Values from experiment

Researchers measured TlBiTe2 (R-3m, rhombohedral, experimental density) and found that its density is 8.06 g/cm³. Researchers measured NiO (specific gravity) and found that its density is 6.66 g/cm³. Researchers measured H2SeO4 and found that its density is 2.9 g/cm³. Researchers measured CaSnSi3O9(H2O)2 (Pnna, stokesite) and found that its density is 3.185 g/cm³. Researchers measured (NH4)2SiF6 (β, hexagonal) and found that its density is 2.152 g/cm³. Researchers measured U (β (tetragonal), 993 K) and found that its density is 18.11 g/cm³. Researchers measured Al (commercially pure, 293 K) and found that its density is 2.7 g/cm³. Researchers measured Nb5Si3 (β, tetragonal, from X-rays) and found that its density is 7.2 g/cm³. Researchers measured Co3(AsO4)2(H2O)8 (C2/m, erythrite) and found that its density is 3.09 g/cm³. When PbFe12O19 (P63/mmc, magnetoplumbite) is measured, the density is 5.66 g/cm³. When C (graphite) is measured, the density is 2.33 g/cm³. When Cu3AsS4 (enargite, specific gravity) is measured, the density is 4.5 g/cm³. Researchers measured Al2O3 (theoretical density) and found that its density is 3.97 g/cm³. Researchers measured La2(SO4)3(H2O)9 and found that its density is 2.821 g/cm³. When Mg2(UO2)(CO3)3(H2O)18 (P21/c, bayleyite, calculated from X-ray cell) is measured, the density is 2.06 g/cm³. When Ce (β) is measured, the density is 6.657 g/cm³.